As measured, KH2AsO4 (approximate, in the basal plane) is found to have a refractive index of 1.57. As measured, Ca4Al2O6Br2(H2O)8 (at 589 nm, along c) is found to have a refractive index of 1.558. Si (at 590.4 nm) was studied experimentally, and its refractive index equals 4.01. Mg7Si8O22F2 (at 589 nm, cummingtonite, monoclinic, least principal value) was studied experimentally, and its refractive index equals 1.583.